Measured properties

In the laboratory, CdSe (P63mc, at 1150 nm, wurtzite, along c) shows a refractive index of 2.542. In the laboratory, CaAl2Si2O8 (at 589 nm, uniaxial positive form, in the basal plane) shows a refractive index of 1.585. According to lab measurements, As2Se3 (amorphous, at 1560 nm, fiber core glass) has a refractive index of 2.81. According to lab measurements, ZnO (at 1000 nm, uniaxial crystal, along c) has a refractive index of 1.959. In the laboratory, CaSiO3 (at 589 nm, parawollastonite, least principal value) shows a refractive index of 1.618. In the laboratory, Fe3O4 (at 557.5 nm) shows a refractive index of 2.27. In the laboratory, Ge (at 827 nm, at photon energy 1.5 eV) shows a refractive index of 4.653. According to lab measurements, K2Si2O5 (at 589 nm, middle principal value) has a refractive index of 1.509.